compound, source, reflectance [%]
"Pb5Sb4S11 (P21/c, at 700 nm, boulangerite, R1, polarised)", lab-measured, 35
InAs (at 206.6 nm), lab-measured, 44.8
"Cu2FeSnS4 (stannite, ore microscopy, visible light)", lab-measured, 28
"FeSb2S4 (at 640 nm, berthierite, R2, polished section)", lab-measured, 38.7
"Fe2O3 (at 420 nm, hematite, minimum)", lab-measured, 31
"Ag (at 250 nm, approximate)", lab-measured, 30
"SnO2 (cassiterite, white light (3050 K source), relative to pyrite 54.5%, mean over orientations, 298 K)", lab-measured, 12
"AuAgTe4 (P2/c, at 460 nm, sylvanite, in air, maximum reflectance Rg, greatest principal value)", lab-measured, 55.8
"Rh (film, at 10000 nm, normal incidence, mirror coating)", lab-measured, 97.6
"Ge (at 413.3 nm, derived from measured optical constants, 298 K)", lab-measured, 46.3
"Rh (film, at 8000 nm, evaporated film)", lab-measured, 95.2
"Pt (film, at 4649 nm)", lab-measured, 88.5
"Ag3SbS3 (R3c, at 640 nm, pyrargyrite, R2, higher of two polarised reflectances)", lab-measured, 29.6
"Pb (at 589.3 nm, 293 K)", lab-measured, 62.1
"SiO2 (amorphous, at 22000 nm)", lab-measured, 34
"Sn (film, at 546.1 nm, evaporated, 42-200 nm thick)", lab-measured, 70
Si (at 4000 nm), lab-measured, 28
"LiNbO3 (at 350 nm, mainly polished surfaces, 298 K)", lab-measured, 18
Rh (at 800 nm), lab-measured, 81
"Ag4SeS (at 1000 nm, aguilarite, in air, unpolarised, mean of natural mineral)", lab-measured, 27.5
"Ni (film, at 582 nm)", lab-measured, 66.2
"PbMnTeO6 (at 589 nm, kuranakhite)", lab-measured, 24.5
"Ag (at 1064 nm, polished surface, untarnished)", lab-measured, 99
"SrTiO3 (at 28500 nm, reststrahlen peak maximum, 298 K)", lab-measured, 95
"Pt (at 700 nm, thick layer)", lab-measured, 69
"AgSbS2 (at 400 nm, miargyrite, unpolarised, mean of measurements)", lab-measured, 36
"PbMoO4 (at 600 nm, wulfenite, in the basal plane)", lab-measured, 17.25
"Sb (at 470 nm, native antimony, arsenic type, Rg, maximum reflectance, freshly polished)", lab-measured, 65.2
"Pd3Pb2 (at 640 nm, plumbopalladinite, R1, natural mineral)", lab-measured, 58.3
"RhNiAs (P4/nmm, at 589 nm, zaccariniite, Cu2Sb type, R2, natural grain)", lab-measured, 53.2
"Cs (film, at 546 nm)", lab-measured, 56.1
"Pd6SnTe2 (I4/mmm, at 589 nm, kojonenite, natural grain, Ro, in the basal plane)", lab-measured, 61